Laboratory data

Sc2(WO4)3 (powder, orthorhombic, average microscopic (lattice) value, 303 to 1073 K) by measurement -> linear thermal expansion coefficient -1.9 10⁻⁶/K
U (α, along a, 298 to 598 K) by measurement -> linear thermal expansion coefficient 26.5 10⁻⁶/K
MgO (73 K) by measurement -> linear thermal expansion coefficient 0.8 10⁻⁶/K
CeO2 (293 to 1500 K) by measurement -> linear thermal expansion coefficient 13 10⁻⁶/K
TiNi (near-equiatomic shape memory alloy) by measurement -> linear thermal expansion coefficient 10 10⁻⁶/K
Dy (P63/mmc, hcp) by measurement -> linear thermal expansion coefficient 10 10⁻⁶/K
TiN (cubic fcc, 298 to 573 K) by measurement -> linear thermal expansion coefficient 9.5 10⁻⁶/K
BaZrO3 by measurement -> linear thermal expansion coefficient 7.9 10⁻⁶/K
ZrSiO4 (average coefficient, along c) by measurement -> linear thermal expansion coefficient 6.2 10⁻⁶/K
Sr (Fm-3m, fcc) by measurement -> linear thermal expansion coefficient 20 10⁻⁶/K
BeO (hexagonal) by measurement -> linear thermal expansion coefficient 7.4 10⁻⁶/K
Cu (273 to 373 K) by measurement -> linear thermal expansion coefficient 16.9 10⁻⁶/K
MgZr4(PO4)6 (NZP type, along c, 298 to 773 K) by measurement -> linear thermal expansion coefficient 0.59 10⁻⁶/K
Eu (300 K) by measurement -> linear thermal expansion coefficient 40 10⁻⁶/K
Pt (Fm-3m, fcc, 293 to 373 K) by measurement -> linear thermal expansion coefficient 9.1 10⁻⁶/K
Ge (Fd-3m, diamond, 550 K) by measurement -> linear thermal expansion coefficient 6 10⁻⁶/K
Ge28Sb12Se60 (amorphous) by measurement -> linear thermal expansion coefficient 15 10⁻⁶/K
NaAlSiO4 (nepheline) by measurement -> linear thermal expansion coefficient 9 10⁻⁶/K
Rh (273 to 373 K) by measurement -> linear thermal expansion coefficient 8.28 10⁻⁶/K
Ta5Si3 (Nowotny phase, along c, 293 to 1273 K) by measurement -> linear thermal expansion coefficient 6.6 10⁻⁶/K
SiO2 (quartz, mean linear, 293 to 373 K) by measurement -> linear thermal expansion coefficient 11.2 10⁻⁶/K
CeO2 (298 K) by measurement -> linear thermal expansion coefficient 11 10⁻⁶/K
Al2O3 (film, rhombohedral) by measurement -> linear thermal expansion coefficient 8.3 10⁻⁶/K
K (Im-3m, bcc, printed range 20-100 C extends above melting point) by measurement -> linear thermal expansion coefficient 83 10⁻⁶/K